Experimental results

## La0.5Ca0.5Mn0.99Fe0.01O3 (powder, orthorhombic Pnma)
Measured results
unit cell: a = 5.411 Å, b = 7.668 Å, c = 5.408 Å